Task: give the experimental result for Hg2Cl2 (298 K).
Answer: formation enthalpy -265 kJ/mol

Q: What formation enthalpy has been measured for MnCO3 (R-3c, calcite type, 298 K)?
A: -895.4 kJ/mol.